Measured properties

When Mo ((110) face) is measured, the bulk plasmon energy is 21 eV. Researchers measured NaCl (Fm-3m, NaCl structure) and found that its bulk plasmon energy is 15.5 eV. When Al (film, 258 nm foil, 20 keV electrons, zero scattering angle) is measured, the bulk plasmon energy is 14.8 eV. When YBa2Cu3O6.4 (approximate value, oxygen content from O-K edge (±0.1), in the basal plane) is measured, the bulk plasmon energy is 25.6 eV.